Measured properties

In the laboratory, CdCr2Se4 (300 K) shows a static permittivity of 10.28.

In the laboratory, SiO2 (amorphous, fused silica, same value from 100 Hz to 10 GHz, 298 K) shows a static permittivity of 3.78.